Experimental results

Experiments find that SiO2 (β-quartz, high-temperature phase) has a unit cell of a = 5.01 Å, c = 5.47 Å.